Cr0.5Fe1.5O3 (R-3c, corundum, for Fe, 200 K) by measurement -> hyperfine field 515 kOe
La2CuO4 (La site, antiferromagnetic phase, for La) by measurement -> hyperfine field 1 kOe
Mn5Ge3 (for Mn, 90 K) by measurement -> hyperfine field 191.2 kOe
Eu2PdSi3 (AlB2-type hexagonal, R2 (6h) site, saturation, for Eu) by measurement -> hyperfine field 262 kOe
Sr0.85La0.15FeO2.575 (brownmillerite-type, tetrahedral site, for Fe, 298 K) by measurement -> hyperfine field 411 kOe
Mn4N (ε, Mn_I site, antiparallel to magnetisation, for Mn, 300 K) by measurement -> hyperfine field 110.7 kOe
Tm (for Tm, 5 K) by measurement -> hyperfine field 7000 kOe
La0.6Sr0.4FeO3 (R-3c, rhombohedral, Fe(3-x)+ sextet 1, oxygen-deficient, quenched in CO/CO2 90:10, for Fe, 130 K) by measurement -> hyperfine field 557.4 kOe
Ca0.7Y2.3Sn0.7Fe4.3O12 (garnet, octahedral a site, for Sn, 77 K) by measurement -> hyperfine field 188 kOe
FeOOH (alpha, for Fe, 300 K) by measurement -> hyperfine field 379 kOe
LuFe2 (Fd-3m, polycrystal, MgCu2 type, Fe site 2, easy direction [110], for Fe, 80 K) by measurement -> hyperfine field 203 kOe
Er3Fe5O12 (garnet, octahedral site, for Fe, 303 K) by measurement -> hyperfine field 486 kOe
Fe10.8Ni (Im-3m, bcc (kamacite), natural iron meteorite matrix, for Fe) by measurement -> hyperfine field 337.1 kOe
FeCO3 (siderite, saturation value, for Fe) by measurement -> hyperfine field 184 kOe
Mn2CoSn (polycrystal, B2, second peak of distribution, disordered alloy, for Sn, 50 K) by measurement -> hyperfine field 180 kOe
GdIr2 (for Ir, 20 K) by measurement -> hyperfine field 229 kOe
Ni (for Ni, 4.2 K) by measurement -> hyperfine field 75 kOe
Eu3Fe5O12 (garnet, octahedral site, for Fe, 303 K) by measurement -> hyperfine field 493 kOe
Fe3NiN (face-center site, for Fe, 300 K) by measurement -> hyperfine field 205 kOe
Fe (at dilute implanted Cs impurity nuclei in iron foil, for Cs) by measurement -> hyperfine field 273 kOe
Fe79SnB20 (amorphous, most probable field of distribution, for Sn, 77 K) by measurement -> hyperfine field 30 kOe
Fe (131Xe impurity implanted at room temperature, unannealed, low-field site, vacancy-associated, for Xe) by measurement -> hyperfine field 270 kOe
Ni3Fe (disordered by 90% cold rolling, average field, for Fe) by measurement -> hyperfine field 292.5 kOe
Fe4N (corner site, for Fe, 300 K) by measurement -> hyperfine field 345 kOe